Reported measurements

composition & method & electronic permittivity \\
\hline
CuAl0.2Ga0.8Se2 (from reflectivity at 3000-4000 cm-1, along c) & experiment & 6.12 \\
Y3Al5O12 (Ia-3d, garnet) & experiment & 3.5 \\
CdSe (P63mc, wurtzite, averaged) & experiment & 5.98 \\
Cd3As2 (n-type, from reflectivity at 12 um) & experiment & 12.1 \\